Measured properties

Ca(UO2)4(PO4)2(OH)4(H2O)6 (at 589 nm, greatest principal value) by measurement -> refractive index 1.7
(UO2)6(SO4)(OH)10(H2O)12 (at 589 nm, uranopilite, average of numerous measurements, greatest principal value) by measurement -> refractive index 1.6
SiC (P63mc, at 498 nm, 6H) by measurement -> refractive index 2.7
Na2Si2O5 (at 589 nm, α, high-temperature orthorhombic, greatest principal value) by measurement -> refractive index 1.5
(NH4)2Fe3(SO4)4(OH)3(H2O)3 (at 589 nm, clairite, least principal value) by measurement -> refractive index 1.6
ScOH(NO3)2(H2O)3 (at 589 nm, greatest principal value) by measurement -> refractive index 1.6
HgSe (film, at 5000 nm, heavily n-type evaporated film, constant from 5 um to longer wavelengths) by measurement -> refractive index 2.4
Pb5(GeO4)(VO4)2 (at 630 nm, along y) by measurement -> refractive index 2.3